Measured properties

When In0.52Al0.48As (approximate, low temperature, staggered type II, with InP) is measured, the size of the conduction band offset is 390 meV.
When Cd0.2Zn0.8Se (film, strained quantum well, approximate value, Cd content about 0.20, with ZnSe) is measured, the size of the conduction band offset is 230 meV.
Researchers measured In0.53Ga0.47As (lattice matched, InGaAs grown on InP, with InP, InP's edge is higher) and found that its size of the conduction band offset is 203 meV.
When In0.52Al0.48As (approximate, staggered type II, with InP) is measured, the size of the conduction band offset is 250 meV.